Measurements on Al (at 12000 nm) yield a reflectance of 98 %.
Measurements on Ni (at 10000 nm, polished plate, 5 deg incidence, 298 K) yield a reflectance of 94 %.
Measurements on KFe2S3 (Cmcm, at 580 nm, rasvumite, R1, polished section) yield a reflectance of 18.6 %.
Measurements on FeCr2O4 (at 589.3 nm, chromite) yield a reflectance of 12.5 %.
Measurements on Cu9Ag5HgS8 (at 580 nm, balkanite, R2, polished section) yield a reflectance of 26.5 %.
Measurements on Ni (film, at 582 nm) yield a reflectance of 66.2 %.
Measurements on Ir (at 12030 nm) yield a reflectance of 96.1 %.
Measurements on FeS2 (Pa-3, at 400 nm, pyrite, specimen a) yield a reflectance of 37.6 %.
By experiment, one obtains for Zr (at 650 nm, 1255 K) a reflectance of 49 %.
By experiment, one obtains for Cr (Im-3m, at 500 nm, bcc) a reflectance of 70 %.
By experiment, one obtains for Au2Bi (Fd-3m, at 580 nm, maldonite) a reflectance of 56.9 %.
Measurements on CoAsS (cobaltite, visible light) yield a reflectance of 52.7 %.
By experiment, one obtains for Al (at 305 nm, mainly polished surfaces, 298 K) a reflectance of 86 %.
By experiment, one obtains for PbSe (at 589 nm, clausthalite, natural mineral, may contain some S) a reflectance of 48.1 %.
By experiment, one obtains for CuS (P63/mmc, at 400 nm, covellite, polarised, R1 of the R1-R2 pair) a reflectance of 16.6 %.
Measurements on Ag4SeS (at 580 nm, aguilarite, natural mineral) yield a reflectance of 30.3 %.